{"formula": "PbMg0.2233Nb0.4467Ti0.33O3 (ceramic)", "source": "measured", "ferroelectric Curie temperature [°C]": 160}
{"formula": "SbNbO4", "source": "measured", "ferroelectric Curie temperature [°C]": 414}
{"formula": "K0.5Na0.5NbO3 (tetragonal to cubic transition, from permittivity)", "source": "measured", "ferroelectric Curie temperature [°C]": 410}
{"formula": "KNbO3 (orthorhombic perovskite)", "source": "measured", "ferroelectric Curie temperature [°C]": 420}
{"formula": "((K0.5Na0.5)(Nb0.96Sb0.04)O3)0.96(Zn0.025(Bi0.5K0.5)0.975ZrO3)0.04 (ceramic, perovskite, R-T coexistence)", "source": "measured", "ferroelectric Curie temperature [°C]": 250}
{"formula": "Na0.82Cd0.18NbO3.09 (ceramic)", "source": "measured", "ferroelectric Curie temperature [°C]": 210}
{"formula": "BaTiO3 (high purity, first-order transition)", "source": "measured", "ferroelectric Curie temperature [°C]": 135}
{"formula": "PbTiO3 (tetragonal)", "source": "measured", "ferroelectric Curie temperature [°C]": 492}
{"formula": "PbTiO3 (film, perovskite, epitaxial film about 0.4 um thick on (0001) sapphire, at 100 kHz)", "source": "measured", "ferroelectric Curie temperature [°C]": 490}
{"formula": "Bi4Ti2.975W0.025O12.025 (0.2 wt% Cr2O3 added)", "source": "measured", "ferroelectric Curie temperature [°C]": 658}
{"formula": "Bi4Ti3O12 (layer-structure oxide)", "source": "measured", "ferroelectric Curie temperature [°C]": 675}
{"formula": "K0.5Na0.5NbO3 (0.5 wt% Mn doped)", "source": "measured", "ferroelectric Curie temperature [°C]": 416}